Values from experiment

Experiments find that Zr0.2Nb0.8 has a superconducting temperature of 10.9 K.

Experiments find that Ta0.05V0.95 (Im-3m, A2) has a superconducting temperature of 4.3 K.

Experiments find that Ce3PtIn11 (P4/mmm) has a superconducting temperature of 0.32 K.

Experiments find that Y7Ba11Cu18O38 (Pmm2, maximum Tc, oxygen content 38-δ) has a superconducting temperature of 91 K.

Experiment gives HgBa2CuO4 (P4/mmm, Hg-1201) a superconducting temperature of 97 K.

Experiments find that YBa2Cu3O7 (ceramic, orthorhombic, as-grown, recovered after plasma oxidation) has a superconducting temperature of 93 K.

Experiments find that NbB2 (approximate; inhomogeneous sample, Tc varies 0-9.1 K with boron excess) has a superconducting temperature of 7 K.

Experiments find that Nb3Al has a superconducting temperature of 18.6 K.